TlFeS2 (monoclinic, synthetic) by measurement -> unit cell a = 11.64 Å, b = 5.31 Å, c = 10.51 Å
CuMn2O4 (Fd-3m, spinel, 298 K) by measurement -> unit cell a = 8.28 Å
CdGa2Se4 (I-4, thiogallate type (defect chalcopyrite)) by measurement -> unit cell c = 10.75 Å
Al7Cr (monoclinic) by measurement -> unit cell a = 25.196 Å, b = 7.574 Å, c = 10.949 Å
CaMg(CO3)2 (R-3, dolomite, approximate value) by measurement -> unit cell a = 4.83 Å, c = 16 Å
Li0.5Fe2.5O4 (Fd-3m, spinel, 298 K) by measurement -> unit cell a = 8.29 Å
Na (Im-3m, bcc) by measurement -> unit cell a = 4.22 Å
Tl2Te3 (monoclinic) by measurement -> unit cell a = 13.5 Å, b = 6.5 Å, c = 7.9 Å